{"formula": "PbSnS3 (orthorhombic)", "source": "experimental", "unit cell": "b = 14.08 Å"}
{"formula": "Rb1.75Pt(CN)4(H2O)1.5 (monoclinic)", "source": "experimental", "unit cell": "a = 10.56 Å, b = 33.2 Å, c = 11.74 Å"}